Experimental results

Researchers measured CaWO4 and found that its elastic constant C16 is 16.355 GPa.